Measurements on ZnS (P63mc, 4H) yield a unit cell of a = 3.82 Å, c = 12.48 Å.
By experiment, one obtains for Ba(Co0.5W0.5)O3 (Fm-3m, (NH4)3FeF6 type) a unit cell of a = 8.098 Å.
Measurements on Cu2GeSe3 (monoclinic) yield a unit cell of a = 6.772 Å.
By experiment, one obtains for Fe3W3C (Fd-3m, E9_3) a unit cell of a = 11.1 Å.